Measured properties

Researchers measured Ni and found that its resistivity is 7 μΩ cm.